Experimental results

[lab-measured] Zn2In2O5 (film, 6e+20 carriers per cm³, degenerate n-type): optical gap = 2.9 eV
[lab-measured] SnS2 (film, hexagonal, direct, n-type, polycrystalline film, Tauc plot): optical gap = 2.92 eV
[lab-measured] CdTe (film, doped with 100 ppm Cl, as-deposited by sputtering): optical gap = 1.53 eV
[lab-measured] CdS (P63mc, film, wurtzite, direct; nanocrystalline chemical-bath film on nanoporous Si pillar array, diffuse reflectance): optical gap = 2.33 eV
[lab-measured] Bi2S2.90Cl0.10 (polycrystal, orthorhombic, Cl-doped, 1.0 mL HCl in synthesis, Kubelka-Munk optical absorption): optical gap = 1.26 eV
[lab-measured] Hg0.83Cd0.17Te (film, 5e+18 carriers per cm³, n-type, In-doped, Burstein-Moss shifted, infrared transmission): optical gap = 0.37 eV
[lab-measured] GeH0.04 (amorphous, film, extrapolated gap, hydrogenated, sputtered at 410 K, optical absorption): optical gap = 0.86 eV
[lab-measured] TiO2 (P42/mnm, rutile, optical, in the basal plane, 1.6 K): optical gap = 3.03 eV
[lab-measured] Gd2O3: optical gap = 5.4 eV
[lab-measured] BaTiO3 (energy where absorption coefficient is 10^4 cm-1, optical absorption): optical gap = 3.26 eV
[lab-measured] Cu2FeSnS4 (I-42m, film, stannite, sol-gel with lactic acid stabilizer, sulfurized, UV-Vis Tauc plot): optical gap = 1.37 eV
[lab-measured] Cs2Au2Br6 (optical reflectivity): optical gap = 1.6 eV
[lab-measured] WS2 (monolayer): optical gap = 2.1 eV
[lab-measured] CdTe (film, direct, sputter-deposited polycrystalline film, optical absorption): optical gap = 1.55 eV
[lab-measured] Ga2Te3 (α, sphalerite): optical gap = 1.22 eV
[lab-measured] Fe18Ti2O31 (film, Fe-Ti mixed oxide): optical gap = 2.09 eV